Y2O3 (cubic) | lab-measured | density 5 g/cm³
Ni (fcc, 298 K) | lab-measured | density 8.9 g/cm³
Al8Mg3FeSi6 (hexagonal) | lab-measured | density 2.8 g/cm³
LuYSiO5 (Ce-doped) | lab-measured | density 6 g/cm³